Measured properties

According to lab measurements, UCu5 (approximate) has a Curie-Weiss temperature of -180 K.

According to lab measurements, UAl4 (Curie-Weiss fit 20 to 650 C) has a Curie-Weiss temperature of -320 K.

In the laboratory, Gd0.9Ir4Sb10.2Sn1.8 (Im-3, filled skutterudite) shows a Curie-Weiss temperature of -19.6 K.

According to lab measurements, Ti0.325Fe0.242Ga0.433 has a Curie-Weiss temperature of 30 K.

In the laboratory, URh2Ge2 (along c) shows a Curie-Weiss temperature of -10 K.

In the laboratory, Gd0.73Mg0.27 (amorphous) shows a Curie-Weiss temperature of 133 K.

According to lab measurements, MnSe (α, 303 to 433 K) has a Curie-Weiss temperature of -366 K.

According to lab measurements, Ga0.96Fe0.04As (F-43m, film, zincblende, Curie-Weiss fit above 40 K, grown by MBE at 260 °C) has a Curie-Weiss temperature of -30 K.

According to lab measurements, MnO (Fm-3m) has a Curie-Weiss temperature of -698 K.

According to lab measurements, Ho (polycrystalline average) has a Curie-Weiss temperature of 85 K.

According to lab measurements, ErPd2Si (Pnma, Fe3C type) has a Curie-Weiss temperature of 1 K.

According to lab measurements, LiCrO2 (R-3m, ordered NaCl type) has a Curie-Weiss temperature of -600 K.